Measured properties

Experiments find that Er has a cohesive energy of 322 kJ/mol.
Experiments find that Au (atomisation enthalpy) has a cohesive energy of 368 kJ/mol.